{"formula": "Al", "source": "experimental", "linear thermal expansion coefficient [10⁻⁶/K]": 25}
{"formula": "Al0.9908Mo0.0092 (rapidly quenched foil, 3.2 wt% Mo, 293 K)", "source": "experimental", "linear thermal expansion coefficient [10⁻⁶/K]": 18.64}
{"formula": "Al2SiO5 (sillimanite, along c, 298 to 1273 K)", "source": "experimental", "linear thermal expansion coefficient [10⁻⁶/K]": 4.72}
{"formula": "GeO2 (amorphous, glass)", "source": "experimental", "linear thermal expansion coefficient [10⁻⁶/K]": 6}
{"formula": "ZrN0.99 (93 to 300 K)", "source": "experimental", "linear thermal expansion coefficient [10⁻⁶/K]": 4.09}
{"formula": "W (1000 K)", "source": "experimental", "linear thermal expansion coefficient [10⁻⁶/K]": 5.05}
{"formula": "Pt (273 K)", "source": "experimental", "linear thermal expansion coefficient [10⁻⁶/K]": 8.68}
{"formula": "W (293 to 3273 K)", "source": "experimental", "linear thermal expansion coefficient [10⁻⁶/K]": 6.6}
{"formula": "MgF2 (tetragonal, along c)", "source": "experimental", "linear thermal expansion coefficient [10⁻⁶/K]": 14}
{"formula": "TiC (ceramic, mean up to this temperature)", "source": "experimental", "linear thermal expansion coefficient [10⁻⁶/K]": 9.7}
{"formula": "Be (373 K)", "source": "experimental", "linear thermal expansion coefficient [10⁻⁶/K]": 14.55}
{"formula": "NbBe12 (mean, 80-1200 F, 300 to 922 K)", "source": "experimental", "linear thermal expansion coefficient [10⁻⁶/K]": 13.5}
{"formula": "In (tetragonal, in the basal plane)", "source": "experimental", "linear thermal expansion coefficient [10⁻⁶/K]": 56}
{"formula": "NiSbS (ullmannite, 298 K)", "source": "experimental", "linear thermal expansion coefficient [10⁻⁶/K]": 11.1}
{"formula": "CaO (ceramic, 293 to 1273 K)", "source": "experimental", "linear thermal expansion coefficient [10⁻⁶/K]": 13}
{"formula": "Ta (12 K)", "source": "experimental", "linear thermal expansion coefficient [10⁻⁶/K]": 0.075}
{"formula": "Al2O3 (ceramic, dense, 99.5% Al2O3, 298 to 1273 K)", "source": "experimental", "linear thermal expansion coefficient [10⁻⁶/K]": 8.4}
{"formula": "Hf (polycrystal, hcp, annealed iodide-process metal, 298 K)", "source": "experimental", "linear thermal expansion coefficient [10⁻⁶/K]": 5.9}
{"formula": "BeAl2O4 (chrysoberyl, along normal to plane of optic axes, 313 K)", "source": "experimental", "linear thermal expansion coefficient [10⁻⁶/K]": 6.02}
{"formula": "HfSiO4 (298 to 1573 K)", "source": "experimental", "linear thermal expansion coefficient [10⁻⁶/K]": 3.45}
{"formula": "NaCl (300 K)", "source": "experimental", "linear thermal expansion coefficient [10⁻⁶/K]": 39}
{"formula": "PrBa0.8Ca0.2CoCuO5 (P4/mmm, ceramic, tetragonal double perovskite, oxygen content 5+delta, delta not stated; mean value in air-sintered sample, 298 to 1173 K)", "source": "experimental", "linear thermal expansion coefficient [10⁻⁶/K]": 16.1}
{"formula": "SiC (ceramic, sintered substrate, 298 to 673 K)", "source": "experimental", "linear thermal expansion coefficient [10⁻⁶/K]": 3.8}
{"formula": "HfMgMo3O12", "source": "experimental", "linear thermal expansion coefficient [10⁻⁶/K]": 1.02}